Experimental results

Pt ((111) face, low coverage, isosteric, approximate, for CO) | lab-measured | heat of adsorption 140 kJ/mol
Ni (dissociative adsorption, for H2) | lab-measured | heat of adsorption 96 kJ/mol
Ni ((111) face, for CO) | lab-measured | heat of adsorption 111 kJ/mol
W (polycrystal, initial heat, dissociative chemisorption, for N2, 1200 to 1400 K) | lab-measured | heat of adsorption 370 kJ/mol
Pd ((100) face, for CO) | lab-measured | heat of adsorption 159 kJ/mol
Co (for O2) | lab-measured | heat of adsorption 490 kJ/mol
Fe ((110) face, initial heat, dissociative chemisorption, for N2, 373 to 773 K) | lab-measured | heat of adsorption 205 kJ/mol
Pd (film, evaporated film, for H2) | lab-measured | heat of adsorption 113.02 kJ/mol
Pt ((111) face, initial heat, low coverage, for C2H4, 300 K) | lab-measured | heat of adsorption 195 kJ/mol
Rh (polycrystal, zero coverage limit, for O2, 298 K) | lab-measured | heat of adsorption 503 kJ/mol
Nb (polycrystal, low coverage, for CO, 298 K) | lab-measured | heat of adsorption 553 kJ/mol
Rh ((110) face, fcc, initial or plateau value at low coverage, for H2) | lab-measured | heat of adsorption 92 kJ/mol
NaCl (second-law, tracer amounts, for MoCl5) | lab-measured | heat of adsorption 72 kJ/mol
Pd ((111) face, low coverage, for CO) | lab-measured | heat of adsorption 142 kJ/mol
Ni (polycrystal, zero coverage limit, for C2H4, 298 K) | lab-measured | heat of adsorption 244 kJ/mol
CsCl (second-law, tracer amounts, for MoCl5) | lab-measured | heat of adsorption 76 kJ/mol
Ta (initial heat of chemisorption, for H2) | lab-measured | heat of adsorption 188.4 kJ/mol
Pd ((111) face, initial heat, low coverage, for H2) | lab-measured | heat of adsorption 88 kJ/mol
Mo ((100) face, desorption energy, dissociated beta-state, for N2) | lab-measured | heat of adsorption 364 kJ/mol
C (graphite, hexane, from gas phase, for C6H14) | lab-measured | heat of adsorption 47 kJ/mol
Mn (film, initial heat, evaporated film, for H2) | lab-measured | heat of adsorption 71 kJ/mol
Pt ((100) face, for CO) | lab-measured | heat of adsorption 155.4 kJ/mol
Pt (initial heat, low coverage, for C2H4, 300 K) | lab-measured | heat of adsorption 148 kJ/mol
W (physisorption, low coverage, approximate, for Kr) | lab-measured | heat of adsorption 19 kJ/mol